Reported measurements

Q: What unit cell has been measured for Mg3(PO4)2 (γ-Zn3(PO4)2 type)?
A: a = 7.596 Å, b = 8.23 Å, c = 5.078 Å.

Q: What unit cell has been measured for Ru0.5Pt0.5O2 (powder, orthorhombic CaCl2 type)?
A: a = 4.475 Å, b = 4.539 Å, c = 3.129 Å.

Task: give the experimental result for Ba3LaRu2O9 (P63/mmc, 6H perovskite).
Answer: unit cell a = 5.958 Å, c = 15.006 Å

Task: give the experimental result for In2Ga2CuO7 (P63/mmc, (2,1)-type).
Answer: unit cell a = 3.332 Å, c = 28.7 Å

Q: What unit cell has been measured for Sr0.75Ba0.25Nb2O6 (film, tetragonal tungsten bronze, strained film on (001) MgO, tetragonal approximation)?
A: a = 12.49 Å, c = 3.948 Å.

Q: What unit cell has been measured for EuB6 (cubic)?
A: a = 4.17 Å.

Q: What unit cell has been measured for Fe1.5Ti1.5O5 (pseudobrookite)?
A: a = 9.795 Å, b = 9.987 Å, c = 3.739 Å.

Q: What unit cell has been measured for Tl2Ge2S5 (monoclinic)?
A: b = 14.98 Å.

Q: What unit cell has been measured for Sr2Fe0.95Sc0.05ReO6 (polycrystal, double perovskite, orthorhombic, 298 K)?
A: a = 5.573 Å, b = 5.58 Å, c = 7.869 Å.

Task: give the experimental result for HoBa2Cu4O8 (powder, A-centered orthorhombic).
Answer: unit cell a = 3.847 Å, b = 3.872 Å, c = 27.278 Å

Task: give the experimental result for ClO3F (powder, tetragonal, 83 K).
Answer: unit cell a = 7.66 Å, c = 5.31 Å

Task: give the experimental result for SmIr1.4Sn4.6 (cubic, approximate composition).
Answer: unit cell a = 9.668 Å

Task: give the experimental result for ThP (Fm-3m, NaCl type).
Answer: unit cell a = 5.832 Å

Task: give the experimental result for ThPO4(H2O) (P6222, grayite).
Answer: unit cell a = 6.957 Å, c = 6.396 Å

Task: give the experimental result for BaIr0.36Mn0.64O3 (R-3m, 9-layer perovskite).
Answer: unit cell a = 5.709 Å, c = 21.319 Å

Q: What unit cell has been measured for MgGa0.8Fe1.2O4 (Fd-3m, polycrystal, spinel, quenched)?
A: a = 8.322 Å.

Q: What unit cell has been measured for ZrAs0.95 (P63/mmc, TiAs type)?
A: a = 3.8 Å, c = 12.86 Å.

Q: What unit cell has been measured for Y (α)?
A: a = 3.647 Å, c = 5.731 Å.

Task: give the experimental result for CdCuSb (F-43m, MgAgAs type).
Answer: unit cell a = 6.262 Å

Q: What unit cell has been measured for Si3N4 (P63/m, β)?
A: a = 7.607 Å, c = 2.911 Å.

Task: give the experimental result for Ti0.96Os0.04 (Im-3m, bcc).
Answer: unit cell a = 3.25 Å

Task: give the experimental result for K3C60 (11 K).
Answer: unit cell a = 14.168 Å

Task: give the experimental result for MnAl (Pm-3m, CsCl type).
Answer: unit cell a = 2.98 Å

Task: give the experimental result for Cu2GeTe3 (tetragonal).
Answer: unit cell c = 5.929 Å

Q: What unit cell has been measured for Co2Cr0.6Fe0.4Al (bulk)?
A: a = 5.737 Å.

Task: give the experimental result for Er2Si2O7 (powder, type B (triclinic)).
Answer: unit cell a = 6.583 Å, b = 6.609 Å, c = 12 Å

Task: give the experimental result for Cr2CdO4 (spinel).
Answer: unit cell a = 8.584 Å

Task: give the experimental result for CdThO3 (perovskite, monoclinic pseudocubic cell, 8 formula units).
Answer: unit cell a = 8.74 Å

Q: What unit cell has been measured for ZrSi2 (C49)?
A: a = 3.72 Å, b = 14.76 Å, c = 3.67 Å.

Task: give the experimental result for KNb2O5F (P4/mbm, tetragonal).
Answer: unit cell a = 12.632 Å, c = 3.95 Å

Q: What unit cell has been measured for NaLa0.67Nb2O6F (Fd-3m, pyrochlore)?
A: a = 10.489 Å.

Q: What unit cell has been measured for Cr3Si (cubic)?
A: a = 4.56 Å.